In the laboratory, Zn (P63/mmc, hcp, for Zn, in the basal plane) shows an activation energy of diffusion of 96.2 kJ/mol.

In the laboratory, UO2 (uraninite, nominally dry, for O) shows an activation energy of diffusion of 237 kJ/mol.

In the laboratory, Ti (alpha, for Fe, in the basal plane, 877 to 1136 K) shows an activation energy of diffusion of 144 kJ/mol.

According to lab measurements, Re (P63/mmc, hcp, for C) has an activation energy of diffusion of 222 kJ/mol.

In the laboratory, Zn0.9911Ag0.0089 (for Ag, in the basal plane, 593 to 688 K) shows an activation energy of diffusion of 117.3 kJ/mol.

In the laboratory, FeSi (P213, B20, for Ge, 1000 to 1500 K) shows an activation energy of diffusion of 234 kJ/mol.

In the laboratory, V (bcc, normal lattice diffusion, lower-temperature branch, for V) shows an activation energy of diffusion of 308 kJ/mol.

According to lab measurements, Tl (P63/mmc, hcp, for Ag, along c, 388 to 493 K) has an activation energy of diffusion of 46.9 kJ/mol.